- Rh (at 886 nm): refractive index (lab-measured) 3.01
- BaSO4 (Pnma, at 589.3 nm, barite): refractive index (lab-measured) 1.64
- CaHAsO4(H2O)2 (at 589 nm, pharmacolite, middle principal value): refractive index (lab-measured) 1.5891
- Zn2AsO4(OH)(H2O) (at 589 nm, legrandite, least principal value): refractive index (lab-measured) 1.675
- CaMgSiO4 (at 589 nm, monticellite, single value for birefringent crystal): refractive index (lab-measured) 1.64
- Na2SO4(H2O)10 (at 589 nm, mirabilite, least principal value): refractive index (lab-measured) 1.39
- CaCuSiO4(H2O) (P21/c, at 589 nm, stringhamite, greatest principal value): refractive index (lab-measured) 1.729
- Fe5(OH)2(SO4)6(H2O)20 (at 589 nm, greatest principal value): refractive index (lab-measured) 1.597
- KFe(SO4)2(H2O) (at 589 nm, krausite, least principal value): refractive index (lab-measured) 1.588
- As2S3 (at 589 nm, orpiment, greatest principal value): refractive index (lab-measured) 3
- NH4ClO4 (at 589 nm, solid, least principal value, 298 K): refractive index (lab-measured) 1.4818
- Se (trigonal, from 9 to 23 um, along c, 300 K): refractive index (lab-measured) 3.58